According to lab measurements, Co (polycrystal, sintered, 99.9% Co) has a Young's modulus of 210 GPa.

In the laboratory, GaP (polycrystal, 298 K) shows a Young's modulus of 139 GPa.

In the laboratory, PbSe (polycrystal, PECS sintered) shows a Young's modulus of 64 GPa.

In the laboratory, Ti0.61Nb0.39 (polycrystal, sub-size tensile sample, 300 K) shows a Young's modulus of 82 GPa.

In the laboratory, Pb0.50Sn0.50Te (Fm-3m, 6.8e+19 carriers per cm³, NaCl type, along [110], 298 K) shows a Young's modulus of 46 GPa.

In the laboratory, Au (Fm-3m, fcc, 293 K) shows a Young's modulus of 80 GPa.

In the laboratory, Rh (face-centered cubic) shows a Young's modulus of 373 GPa.

According to lab measurements, B4C (whisker, along fibre axis) has a Young's modulus of 441 GPa.

According to lab measurements, WC (fibre or wire, along its axis) has a Young's modulus of 717 GPa.

In the laboratory, Nb (isotropic mean value) shows a Young's modulus of 103 GPa.

According to lab measurements, InAs has a Young's modulus of 74 GPa.

In the laboratory, Bi (isotropic) shows a Young's modulus of 32 GPa.